Values from experiment

| formula | superconducting temperature [K], lab-measured |
|---|---|
| Ir3Lu | 2.89 |
| Nb5Mo35Re15Ru35Rh10 (P63/mmc, hcp) | 7.5 |
| Al2CMo3 | 10 |
| YBa2Cu3O7 (melt-textured) | 91 |
| Hg0.75Re0.22Ba2Ca5Cu6O15 (1256, highest among crystals) | 98 |
| FeSe (11-type) | 8 |
| YBa2Cu3O7 (Y-123, approximate) | 90 |
| Ru (hexagonal) | 0.51 |
| YBa2Cu3O6.91 (Pmmm, powder, orthorhombic) | 90 |
| FeSe (onset) | 12 |
| NbNi2Sn (Heusler) | 3.4 |
| Tc0.9916Fe0.0084 (hcp) | 7.15 |
| Tl2Ba2Ca2Cu3O10 (Tl-2223) | 117 |
| Tl2Ba2CaCu2O8 (film, 2212, thick film) | 98 |
| Tl2Ba2CuO6 (I4/mmm, tetragonal) | 95 |
| NbV | 3.8 |